- HAuCl4(H2O)4 (298 K): formation enthalpy (measured) -356.9 kcal/mol
- CsH: formation enthalpy (measured) -13 kcal/mol
- Nb2O5 (298 K): formation enthalpy (measured) -462.96 kcal/mol
- CeN (298 K): formation enthalpy (measured) -78.2 kcal/mol
- TiF4 (298 K): formation enthalpy (measured) -393.6 kcal/mol
- Mn3(PO4)2 (298 K): formation enthalpy (measured) -756 kcal/mol
- CdBr2(H2O)4 (298 K): formation enthalpy (measured) -356.32 kcal/mol
- Na3PO4 (291 K): formation enthalpy (measured) -457 kcal/mol
- Pd(OH)2 (precipitated, 298 K): formation enthalpy (measured) -94.4 kcal/mol
- Ca3(PO4)2 (β (low-temperature form), 298 K): formation enthalpy (measured) -984.9 kcal/mol
- Ti3O5 (298 K): formation enthalpy (measured) -587.65 kcal/mol
- MgO (NaCl type, 298 K): formation enthalpy (measured) -143.8 kcal/mol
- CaCl2(CaO)2 (298 K): formation enthalpy (measured) -505 kcal/mol
- InCl (II, 298 K): formation enthalpy (measured) -44.5 kcal/mol
- TlBr (298 K): formation enthalpy (measured) -41.2 kcal/mol
- CrN (298 K): formation enthalpy (measured) -29 kcal/mol
- BeO (298 K): formation enthalpy (measured) -147 kcal/mol
- TiCl3 (298 K): formation enthalpy (measured) -172.2 kcal/mol
- Ag2WO4 (298 K): formation enthalpy (measured) -221.2 kcal/mol
- Ni(OH)2 (precipitated solid, 291 K): formation enthalpy (measured) -129.8 kcal/mol
- TaN (P6/mmm, B35 type, 298 K): formation enthalpy (measured) -59 kcal/mol
- CrN (298 K): formation enthalpy (measured) -28.3 kcal/mol
- UOBr2 (298 K): formation enthalpy (measured) -246.9 kcal/mol
- CuCNO (cuprous fulminate, 298 K): formation enthalpy (measured) 26.3 kcal/mol